Experimental results

## CuSO4
Experimental results
magnetic order: antiferromagnetic

## La0.67Sr0.22Ba0.11Mn0.9Fe0.1O3
Experimental results
magnetic order: ferromagnetic

## MnNb3S6 (easy axis perpendicular to c)
Experimental results
magnetic order: ferromagnetic

## U0.34Th0.66Sb
Experimental results
magnetic order: ferromagnetic

## Pr0.7Ca0.3MnO3 (perovskite, zero field; ferromagnetic metal above 3-6 T, 4.2 K)
Experimental results
magnetic order: antiferromagnetic

## GdAg (Pm-3m, CsCl type)
Experimental results
magnetic order: antiferromagnetic

## Dy (hcp, antiferromagnetic between θ and TN)
Experimental results
magnetic order: ferromagnetic

## Na2NiAlF7 (weberite)
Experimental results
magnetic order: antiferromagnetic

## Cr (bcc, incommensurate modulation)
Experimental results
magnetic order: antiferromagnetic

## NaFeO2 (α, delafossite type)
Experimental results
magnetic order: antiferromagnetic

## PrFe12B6 (metastable phase)
Experimental results
magnetic order: ferromagnetic

## CeCoGe3 (I4mm, BaNiSn3 type)
Experimental results
magnetic order: antiferromagnetic

## CuCrO2 (R-3m, delafossite)
Experimental results
magnetic order: antiferromagnetic

## ErPd2Si (Pnma, Fe3C type)
Experimental results
magnetic order: ferromagnetic

## LiFePO4 (Pnma, olivine, collinear spins along b-axis)
Experimental results
magnetic order: antiferromagnetic

## CaFeAsH
Experimental results
magnetic order: antiferromagnetic

## La0.667Ca0.333MnO3 (film, epitaxially strained, insulating, before photoexcitation, 70 K)
Experimental results
magnetic order: antiferromagnetic

## Mn5Si3 (P63/mcm, D8_8, noncollinear below 64 K)
Experimental results
magnetic order: antiferromagnetic

## TbVO3 (perovskite, canted)
Experimental results
magnetic order: antiferromagnetic

## Mn3GaN (cubic antiperovskite)
Experimental results
magnetic order: antiferromagnetic

## K2AgF4 (α, 2D ferromagnetic coupling)
Experimental results
magnetic order: ferromagnetic

## K0.8Fe1.6Se2 (245 type, ordered Fe vacancies (ThCr2Si2-type fundamental cell))
Experimental results
magnetic order: antiferromagnetic

## MnAu2 (ordered phase, helical spin structure)
Experimental results
magnetic order: antiferromagnetic

## Tb (basal plane ferromagnet)
Experimental results
magnetic order: ferromagnetic

## UPt2Sn (P63/mmc, ZrPt2Al type)
Experimental results
magnetic order: antiferromagnetic

## DyBa2Cu3O7 (oxygen content 7-x, x not stated; rare-earth moments)
Experimental results
magnetic order: antiferromagnetic

## FeF3 (R-3c, VF3 type, canted)
Experimental results
magnetic order: antiferromagnetic

## BiFeO3 (rhombohedrally distorted perovskite, G-type, canted with 62 nm cycloid)
Experimental results
magnetic order: antiferromagnetic

## LaCoPO
Experimental results
magnetic order: ferromagnetic

## CrI3 (2D thin layers)
Experimental results
magnetic order: ferromagnetic

## Fe0.70Ni0.15Cr0.15 (fcc)
Experimental results
magnetic order: antiferromagnetic

## Rb2CrCl4 (orthorhombically distorted K2NiF4 type)
Experimental results
magnetic order: ferromagnetic